- Ga (conductivity, high purity, 300 K): resistivity (experimental) 15.2 μΩ cm
- In (293 K): resistivity (experimental) 8.75 μΩ cm